K0.458325Na0.458325Li0.05335Ag0.03Nb0.97Ta0.03O3 (ceramic, perovskite) by measurement -> piezoelectric coefficient d33 180 pC/N
Pb0.85Ca0.05Sr0.10Ti0.90Fe0.10O3 (ceramic, poled at 6 kV/mm) by measurement -> piezoelectric coefficient d33 103 pC/N
LiTaO3 (R3c, trigonal) by measurement -> piezoelectric coefficient d33 8 pC/N
ZnO (P63mc, wurtzite) by measurement -> piezoelectric coefficient d33 12.4 pC/N
BaTiO3 (ceramic, fine-grained, conventionally sintered) by measurement -> piezoelectric coefficient d33 405 pC/N
ZnO (hexagonal (6mm)) by measurement -> piezoelectric coefficient d33 12.4 pC/N
Ba0.85Ca0.15Ti0.9Hf0.1O3 (ceramic, R-O-T phase boundary, 298 K) by measurement -> piezoelectric coefficient d33 540 pC/N
Bi0.648Pb0.352Fe0.648Zr0.053Ti0.299O3 (ceramic, perovskite, poled, rhombohedral and tetragonal phases coexist) by measurement -> piezoelectric coefficient d33 64 pC/N
BaTiO3 (tetragonal, engineered domains, neutral walls, domain size 100 um, along [111], 298 K) by measurement -> piezoelectric coefficient d33 235 pC/N
K0.5Na0.5NbO3 (along [001]) by measurement -> piezoelectric coefficient d33 160 pC/N
K0.5Na0.5NbO3 (ceramic, 98% dense, pressureless sintered) by measurement -> piezoelectric coefficient d33 107 pC/N
PbZr0.52Ti0.48O3 (film, composition only near morphotropic boundary, solution deposited, 0.33 um thick, dc bias, film on substrate) by measurement -> piezoelectric coefficient d33 100 pC/N